Measured properties

As measured, K0.5NbS2(H2O)0.4 (P-62c, directly measured, not X-ray) is found to have a density of 3.35 g/cm³.

As measured, Ce2C3 is found to have a density of 6.9 g/cm³.

As measured, Mg0.74Fe0.26SiO3 (orthopyroxene (hypersthene)) is found to have a density of 3.42 g/cm³.

Ba2GeTe5 (orthorhombic) was studied experimentally, and its density equals 5.863 g/cm³.

As measured, AgHgSI (low-temperature modification, orthorhombic, X-ray density) is found to have a density of 6.68 g/cm³.

BN (polycrystal, cubic, translucent sintered body) was studied experimentally, and its density equals 3.48 g/cm³.

As measured, Te (α, hexagonal) is found to have a density of 6.24 g/cm³.

As measured, ZnSO4(H2O)7 (orthorhombic, 293 K) is found to have a density of 1.974 g/cm³.

Tl2PtCl6 (290 K) was studied experimentally, and its density equals 5.76 g/cm³.

Al3(OH)4(H2O)3(PO4)(PO3OH)(H2O) (afmite, triclinic) was studied experimentally, and its density equals 2.39 g/cm³.

Rh (cast) was studied experimentally, and its density equals 12.1 g/cm³.

As measured, Ir (rounded value, 298 K) is found to have a density of 22.4 g/cm³.

As measured, Fe0.75Pt0.25 (degree of order 0.70) is found to have a density of 11.7 g/cm³.

Mn5(VO4)2(OH)4 (C2/m, reppiaite) was studied experimentally, and its density equals 3.91 g/cm³.

CaB2O4 (calciborite) was studied experimentally, and its density equals 2.878 g/cm³.

CaAl2Si2O8 (P-1, anorthite) was studied experimentally, and its density equals 2.765 g/cm³.

As measured, AgCl is found to have a density of 5.5 g/cm³.

Ce (P63/mmc, double hcp, 298 K) was studied experimentally, and its density equals 6.704 g/cm³.

NaZr2(PO4)3 (X-ray density) was studied experimentally, and its density equals 3.22 g/cm³.

PbSeO4 (293 K) was studied experimentally, and its density equals 6.37 g/cm³.

As measured, Hg(ClO3)2 is found to have a density of 4.998 g/cm³.

As measured, Na2HPO4 (nahpolite) is found to have a density of 2.58 g/cm³.

WAl12 was studied experimentally, and its density equals 3.869 g/cm³.

As measured, BaCo0.5U0.5O3 (perovskite, from unit-cell volume) is found to have a density of 7.549 g/cm³.

As measured, ZnPo (F-43m, sphalerite) is found to have a density of 7.2 g/cm³.

As measured, Os (hexagonal) is found to have a density of 22.6 g/cm³.

As measured, Rb3C60 (Fm-3m, fcc, crystallographic density, 300 K) is found to have a density of 2.16 g/cm³.

As measured, HfN (theoretical density) is found to have a density of 14 g/cm³.

Pb13CuSb7S24 (meneghinite) was studied experimentally, and its density equals 6.38 g/cm³.

Tl2HfCl6 was studied experimentally, and its density equals 5.25 g/cm³.

As measured, Cu2CdGeSe4 (Pmn21, wurtz-stannite, 300 K) is found to have a density of 5.686 g/cm³.

CuS was studied experimentally, and its density equals 4.76 g/cm³.